{"formula": "PbAl12O19 (P63/mmc, magnetoplumbite, along a)", "source": "lab-measured", "unit cell": "a = 5.563 Å"}
{"formula": "Ir2P (Fm-3m, fluorite type)", "source": "lab-measured", "unit cell": "a = 5.546 Å"}
{"formula": "Ho", "source": "lab-measured", "unit cell": "a = 3.576 Å, c = 5.617 Å"}
{"formula": "Na2ZnGe2S6 (monoclinic)", "source": "lab-measured", "unit cell": "c = 11.306 Å"}
{"formula": "LiAlSiO4 (β-eucryptite, not heat treated)", "source": "lab-measured", "unit cell": "a = 10.502 Å, c = 11.185 Å"}
{"formula": "PbCl2 (orthorhombic)", "source": "lab-measured", "unit cell": "a = 7.605 Å, b = 9.027 Å, c = 4.52 Å"}
{"formula": "AlSb (F-43m, zincblende, 300 K)", "source": "lab-measured", "unit cell": "a = 6.138 Å"}
{"formula": "NiP2 (NiP2 type, monoclinic)", "source": "lab-measured", "unit cell": "c = 6.073 Å"}
{"formula": "Bi2Sr2Ca2Cu3O10 (film, 2223, as-grown MBE film, 2223-like, nominal composition)", "source": "lab-measured", "unit cell": "c = 37.4 Å"}
{"formula": "KAlAs2O7 (triclinic)", "source": "lab-measured", "unit cell": "a = 6.192 Å, b = 6.297 Å, c = 8.106 Å"}
{"formula": "(NH4)Fe(H2O)6(SO4)2(H2O)6 (Pa-3, lonecreekite)", "source": "lab-measured", "unit cell": "a = 12.302 Å"}
{"formula": "CaNd2Si2O8 (hexagonal)", "source": "lab-measured", "unit cell": "a = 10.89 Å, c = 8.85 Å"}